LiF (at 9180 nm) was studied experimentally, and its refractive index equals 1.2.
As measured, CaSO4 (Cmcm, at 589 nm, anhydrite, middle principal value, 218 K) is found to have a refractive index of 1.6.
As measured, AlPO4(H2O)2 (at 589 nm, variscite, mean value, gem aggregate) is found to have a refractive index of 1.6.
As measured, Sn (at 590 nm, probably evaporated film) is found to have a refractive index of 1.5.
Se (amorphous, at 1152 nm, vitreous) was studied experimentally, and its refractive index equals 2.5.
As measured, KCl (at 404.7 nm, sylvite, 291 K) is found to have a refractive index of 1.5.
RbCl (at 351 nm) was studied experimentally, and its refractive index equals 1.5.
As measured, Mn3O4 (I41/amd, at 589 nm, hausmannite, greatest principal value) is found to have a refractive index of 2.5.
As measured, Pb2UO2(CO3)3 (at 589 nm, widenmannite) is found to have a refractive index of 1.9.
As measured, Na6(CO3)(SO4)2 (at 589 nm, burkeite, natural mineral, greatest principal value) is found to have a refractive index of 1.5.
(UO2)2(SO4)2(H2O)5 (P21/c, at 589 nm, shumwayite, greatest principal value) was studied experimentally, and its refractive index equals 1.6.
As measured, V2O5 (film, at 550 nm) is found to have a refractive index of 1.9.
Be3Al2Si6O18 (at 589 nm, beryl, natural red variety (bixbite), along c) was studied experimentally, and its refractive index equals 1.6.
Ca2Al2.91Fe0.09Si3O12(OH) (at 589 nm, clinozoisite, least principal value) was studied experimentally, and its refractive index equals 1.7.
CaCO3 (R-3c, calcite, approximate) was studied experimentally, and its refractive index equals 1.6.
BaAl2O4(H2O)6 (at 589 nm, least principal value) was studied experimentally, and its refractive index equals 1.5.
As measured, S (Fddd, at 589 nm, alpha orthorhombic, middle principal value, 298 K) is found to have a refractive index of 2.
As measured, Si (film, at 550 nm, indicative, varies with preparation) is found to have a refractive index of 4.4.
Fe2(OH)2(SO4)2(H2O)7 (P-1, at 589 nm, hohmannite, least principal value) was studied experimentally, and its refractive index equals 1.6.
As measured, Na2BaAl4Si4O16 (at 589 nm, banalsite, least principal value) is found to have a refractive index of 1.6.
CaMgSiO4 (Pnma, at 589 nm, monticellite (olivine type), synthetic, greatest principal value) was studied experimentally, and its refractive index equals 1.7.
As measured, Ni (film, at 617 nm) is found to have a refractive index of 2.
Al2O3 (R-3c, at 589 nm, corundum, synthetic crystal, greatest principal value) was studied experimentally, and its refractive index equals 1.8.
As measured, PbMoO4 (at 633 nm, along c) is found to have a refractive index of 2.2.
As measured, Na3AlF6 (film, at 500 nm) is found to have a refractive index of 1.4.
As measured, NaF (average index) is found to have a refractive index of 1.3.
CaSiO3 (at 589 nm, monoclinic Ca3Si3O9, greatest principal value) was studied experimentally, and its refractive index equals 1.7.
As measured, BaSO4 (Pnma, powder, at 589 nm, barite, average over orientations) is found to have a refractive index of 1.6.
K2Mg(SO4)2(H2O)4 (at 589 nm, leonite, least principal value) was studied experimentally, and its refractive index equals 1.5.
As measured, SiO2 (at 500 nm, quartz, wavelength approximate) is found to have a refractive index of 1.6.
Al2O3 (at 589 nm, corundum, mean index) was studied experimentally, and its refractive index equals 1.8.
NaCa2Al5Si5O20(H2O)6 (at 589 nm, thomsonite, greatest principal value) was studied experimentally, and its refractive index equals 1.5.